Laboratory data

| compound | birefringence, measured |
|---|---|
| LiAlSiO4 (at 589 nm, eucryptite) | 0.014 |
| LiNbO3 (at 589 nm) | 0.09 |
| CaFeSiAlO6 (essenite) | 0.03 |
| CaCO3 (R-3c, calcite, visible light) | 0.17 |
| P2O5 (tetragonal) | 0.025 |
| LiAlSi2O6 (C2/c, spodumene) | 0.015 |
| Ag3SbS3 (at 589 nm, pyrargyrite, uniaxial negative) | 0.2 |
| Cs2Cu(SO4)2(H2O)6 (at 589 nm, monoclinic Tutton's salt) | 0.011 |
| BaSO4 (at 589 nm, barytes) | 0.012 |
| MgAl2(PO4)2(OH)2 (at 589 nm, lazulite) | 0.03 |
| Ca2SiO4 (γ) | 0.012 |
| Mg5(SiO4)2F2 (chondrodite) | 0.03 |